Experimental results

## BrF2SbF6 (orthorhombic)
Experimental results
unit cell: a = 10.12 Å, b = 5.81 Å, c = 10.95 Å

## Mo13Ge23 (P-4n2, modified TiSi2 type)
Experimental results
unit cell: a = 5.99 Å, c = 63.54 Å

## Mn5C2 (monoclinic)
Experimental results
unit cell: a = 5.086 Å, b = 4.573 Å, c = 11.66 Å

## HfC0.95 (299 K)
Experimental results
unit cell: a = 4.638 Å

## CaAl2Si4O12(H2O)2 (wairakite)
Experimental results
unit cell: a = 13.69 Å, b = 13.64 Å, c = 13.56 Å

## Rb2Pt(CN)4Cl0.3(H2O)3 (tetragonal)
Experimental results
unit cell: a = 10.142 Å, c = 5.801 Å

## PbMn0.5W0.5O3 (monoclinic perovskite, Mn(III)/W(V) form, perovskite subcell)
Experimental results
unit cell: a = 4.07 Å, b = 4.019 Å, c = 4.07 Å

## HfS2 (P-3m1, CdI2 type)
Experimental results
unit cell: c = 5.854 Å

## BiFeO3 (film, monoclinic MB, pseudocubic cell, strained epitaxial film on (110) SrTiO3)
Experimental results
unit cell: a = 3.974 Å, b = 3.974 Å, c = 3.925 Å

## BaH2 (orthorhombic)
Experimental results
unit cell: a = 7.845 Å, b = 6.801 Å, c = 4.175 Å

## ThCl4 (I41/amd, β)
Experimental results
unit cell: a = 8.48 Å

## In2Te3 (F-43m, sphalerite, high-temperature form, 298 K)
Experimental results
unit cell: a = 6.173 Å